Reported measurements

By experiment, one obtains for CaF2 (Fm-3m, fluorite) a Knoop hardness of 158.3 kgf/mm².
By experiment, one obtains for Bi2Te3 (R-3m, trigonal, layered) a Knoop hardness of 155 kgf/mm².
Measurements on TaZr7C8 (100 g load) yield a Knoop hardness of 1815 kgf/mm².
Measurements on Ge ((111) face, 298 K) yield a Knoop hardness of 845 kgf/mm².
By experiment, one obtains for Al23O27N5 (Alon) a Knoop hardness of 1900 kgf/mm².
By experiment, one obtains for SiO2 (amorphous, fused silica, Corning 7940, 200 g load) a Knoop hardness of 500 kgf/mm².
Measurements on Hg0.25Cd0.75Te (zincblende) yield a Knoop hardness of 80 kgf/mm².
By experiment, one obtains for SiC (ceramic, β, hot-pressed) a Knoop hardness of 2900 kgf/mm².
Measurements on Al2O3 (sapphire, 100 g load) yield a Knoop hardness of 2013 kgf/mm².
Measurements on MnS ((011) face, α, along = long axis of indent, along [1-11], 293 K) yield a Knoop hardness of 142 kgf/mm².
By experiment, one obtains for Al2O3 (R-3c, α, approximate, 100 g load) a Knoop hardness of 2000 kgf/mm².
Measurements on RbCl (Fm-3m, (100) face, NaCl structure, along [100]) yield a Knoop hardness of 9.1 kgf/mm².